Experimental results

Experiment gives (XeF3)(Sb2F11) (for Xe) a quadrupole splitting of 39.6 mm/s. Experiment gives AuI (approximate average, for Au, 4.2 K) a quadrupole splitting of 4.1 mm/s. Experiments find that FeS2 (Pa-3, pyrite, for Fe, 300 K) has a quadrupole splitting of 0.614 mm/s. Experiments find that KFe3(SO4)2(OH)6 (powder, jarosite, K-rich natural mineral, Chino mine, for Fe, 290 K) has a quadrupole splitting of 1.26 mm/s. Experiment gives Fe4N (Fe site with two nearest N atoms, for Fe) a quadrupole splitting of 0.5 mm/s. Experiments find that FeCO3 (R-3c, powder, siderite, natural mineral in iron ore, for Fe, 80 K) has a quadrupole splitting of 2.015 mm/s. Experiments find that Fe2SiO4 (fayalite, paramagnetic; same for both Fe2+ sites, for Fe, 80 K) has a quadrupole splitting of 3.05 mm/s. Experiment gives SnO (tetragonal, for Sn) a quadrupole splitting of 1.45 mm/s. Experiments find that Fe(OH)3 (site 2 (437 kOe site), magnetically ordered, for Fe, 4.2 K) has a quadrupole splitting of 0.949 mm/s. Experiments find that Fe4Be3(SiO4)3S (danalite, Fe2+, fourfold site, for Fe, 298 K) has a quadrupole splitting of 0.24 mm/s. Experiments find that Li13Sn5 (1a site, for Sn, 298 K) has a quadrupole splitting of 0.33 mm/s. Experiments find that FeNb0.5W0.5O4 (Fe2+ doublet, for Fe, 300 K) has a quadrupole splitting of 1.6 mm/s. Experiment gives FeN0.111 (austenite (fcc), Fe with 1 N in first shell, m in second; ordered-structure fit, for Fe) a quadrupole splitting of 0.37 mm/s. Experiment gives NpCl4 (for Np, 77 K) a quadrupole splitting of 8.8 mm/s. Experiment gives AuCl (liquid helium temperature, for Au) a quadrupole splitting of 4.5 mm/s. Experiments find that Fe1.05Te (excess interstitial Fe2 site, four-doublet fit, for Fe, 298 K) has a quadrupole splitting of 0.104 mm/s.